Values from experiment

As measured, CaLa0.7Pr0.3BaCu3O7 (polycrystal, tetragonal, diamagnetic transition) is found to have a superconducting temperature of 40 K.
As measured, FeSe0.98 (polycrystal, tetragonal) is found to have a superconducting temperature of 8 K.
As measured, HgBa2Ca2Cu3O8 is found to have a superconducting temperature of 134 K.
FeSe (monolayer, 1 unit cell film on SrTiO3, interface-enhanced) was studied experimentally, and its superconducting temperature equals 65 K.